Chromium(III) oxychloride exhibits a band gap of about 2.8 eV.

For Bi₂W₂O₉, the band gap is about 3.0 eV.